Measured properties

Q: What unit cell has been measured for Au3In (powder, orthorhombic)?
A: a = 5.86 Å, b = 5.17 Å, c = 4.75 Å.

Task: give the experimental result for Er0.7La0.3Ba2Cu3O7 (powder, orthorhombic, oxygen content not determined, O7 nominal, 298 K).
Answer: unit cell a = 3.826 Å, b = 3.893 Å, c = 11.679 Å

Task: give the experimental result for CeC2 (I4/mmm, C11_a).
Answer: unit cell a = 3.881 Å, c = 6.487 Å

Task: give the experimental result for La1.8Sr0.2CuO4 (tetragonal, nominal O4, 298 K).
Answer: unit cell a = 3.777 Å, c = 13.231 Å

Q: What unit cell has been measured for KAlGeO4 (D-phase)?
A: a = 18.429 Å, c = 8.599 Å.

Q: What unit cell has been measured for Y6Fe23H16 (Fm-3m, powder, Th6Mn23 type)?
A: a = 12.508 Å.

Q: What unit cell has been measured for Pd3Hf (P63/mmc, DO24)?
A: a = 5.595 Å, c = 9.192 Å.

Task: give the experimental result for Ge2Sb2Te5 (trigonal).
Answer: unit cell c = 17.299 Å

Task: give the experimental result for KAlSi2O6 (powder, leucite, tetragonal low-temperature form, 298 K).
Answer: unit cell a = 13.08 Å, c = 13.75 Å

Task: give the experimental result for AgHgSI (high-temperature modification, orthorhombic).
Answer: unit cell c = 7.071 Å

Q: What unit cell has been measured for Cu2Pb2(SeO4)(SeO3)(OH)4 (schmiederite)?
A: c = 9.35 Å.

Q: What unit cell has been measured for Ca5(SiO4)2(SO4) (ternesite, setting with c < a < b)?
A: a = 10.183 Å.

Task: give the experimental result for IrSi3 (monoclinic, C-centred, IrSix with x = 3).
Answer: unit cell a = 7.698 Å, b = 4.377 Å, c = 6.547 Å

Q: What unit cell has been measured for BaHCr2PO10(H2O) (triclinic)?
A: a = 9.333 Å, b = 7.779 Å, c = 7.526 Å.

Q: What unit cell has been measured for In(H2O)2(BP2O8)(H2O) (hexagonal)?
A: a = 9.57 Å.

Task: give the experimental result for SmBa2Cu3O7.11 (orthorhombic).
Answer: unit cell a = 3.855 Å, b = 3.899 Å, c = 11.721 Å

Task: give the experimental result for Sc15C19 (Sc15C19 type).
Answer: unit cell a = 7.503 Å, c = 15 Å

Task: give the experimental result for Ba12Zn10Fe84O148.
Answer: unit cell c = 95.84 Å

Q: What unit cell has been measured for WOCl4 (tetragonal)?
A: a = 8.48 Å, c = 3.99 Å.

Task: give the experimental result for Tb3Fe28.0Cr1.0H4.2 (powder).
Answer: unit cell a = 10.647 Å, b = 8.558 Å, c = 9.712 Å

Task: give the experimental result for YBa2Cu3O7 (Y-123, orthorhombic, oxygen-deficient).
Answer: unit cell c = 11.7 Å

Q: What unit cell has been measured for UOS (P4/nmm, PbFCl type)?
A: a = 3.843 Å, c = 6.694 Å.

Q: What unit cell has been measured for Si3N4 (β)?
A: a = 7.595 Å, c = 2.902 Å.

Task: give the experimental result for NbCl4 (monoclinic).
Answer: unit cell a = 12.32 Å, b = 6.82 Å, c = 8.21 Å

Q: What unit cell has been measured for Ag9In4 (P-43m, Al4Cu9 type)?
A: a = 9.922 Å.

Task: give the experimental result for OsSb2 (loellingite).
Answer: unit cell a = 5.937 Å

Task: give the experimental result for Cu2S (high-chalcocite, hexagonal (II), 425 K).
Answer: unit cell a = 3.961 Å, c = 6.722 Å

Task: give the experimental result for SmBa2NbO6 (Fm-3m).
Answer: unit cell a = 8.488 Å

Q: What unit cell has been measured for Pb2(UO2)5O6(OH)2(H2O)4 (sayrite)?
A: a = 10.704 Å, b = 6.96 Å, c = 14.533 Å.

Task: give the experimental result for (AlN)8.6(SiO2)0.3(Si3N4)0.7 (2Hδ).
Answer: unit cell a = 3.079 Å, c = 5.3 Å

Q: What unit cell has been measured for Cu3B7O13Cl (boracite, pseudocubic cell, below ferroelectric transition, 295 K)?
A: a = 11.935 Å.

Task: give the experimental result for CdGd6Si2S14 (hexagonal).
Answer: unit cell c = 5.629 Å